Values from experiment

- Sm (enthalpy of atomization at 298 K, 298 K): cohesive energy (lab-measured) 206.7 kJ/mol
- Pa (sublimation enthalpy to atoms): cohesive energy (lab-measured) 563 kJ/mol
- Ti (heat of atomization): cohesive energy (lab-measured) 473 kJ/mol
- Fe (standard enthalpy of atomisation, 298 K): cohesive energy (lab-measured) 418 kJ/mol
- Nb (heat of sublimation): cohesive energy (lab-measured) 723 kJ/mol
- Ge (heat of atomization at 25 C, 298 K): cohesive energy (lab-measured) 377 kJ/mol
- LiOH (atomisation enthalpy at 298 K, 298.15 K): cohesive energy (lab-measured) 1111.1 kJ/mol
- Eu (enthalpy of atomization): cohesive energy (lab-measured) 176 kJ/mol
- Rh (enthalpy of atomisation at 298 K, 298 K): cohesive energy (lab-measured) 556 kJ/mol
- Ca (sublimation enthalpy at 25 C, 298 K): cohesive energy (lab-measured) 177 kJ/mol
- Os (enthalpy of formation of monatomic gas at 298 K, 298 K): cohesive energy (lab-measured) 790.2 kJ/mol
- Dy (heat of sublimation): cohesive energy (lab-measured) 280.5 kJ/mol
- Ho (heat of atomisation): cohesive energy (lab-measured) 301 kJ/mol
- Ca (atomisation enthalpy): cohesive energy (lab-measured) 178.2 kJ/mol
- FeO (internal energy at 298 K, from thermochemical data, 298 K): cohesive energy (lab-measured) 933 kJ/mol
- Al2O3 (enthalpy of atomisation at 298 K, 298.15 K): cohesive energy (lab-measured) 3076 kJ/mol
- Tc (0 K): cohesive energy (lab-measured) 688 kJ/mol
- Np (0 K): cohesive energy (lab-measured) 456 kJ/mol
- Ta (enthalpy of atomization at 25 C, 298 K): cohesive energy (lab-measured) 775 kJ/mol
- PbSO4 (298 K): cohesive energy (lab-measured) 2390.4 kJ/mol
- Ag (sublimation enthalpy at 25 C, 298 K): cohesive energy (lab-measured) 299.2 kJ/mol
- Ir (enthalpy of atomization at 298 K, 298 K): cohesive energy (lab-measured) 669 kJ/mol
- P (white, enthalpy of atomisation at 298.15 K, 298.15 K): cohesive energy (lab-measured) 314.64 kJ/mol
- Ni (atomisation enthalpy at 25 C, 298 K): cohesive energy (lab-measured) 430.1 kJ/mol